Laboratory data

composition & method & band gap [eV] \\
\hline
CdSe & experiment & 1.7 \\
CeOs4As12 (Im-3, filled skutterudite, resistivity) & experiment & 0.006 \\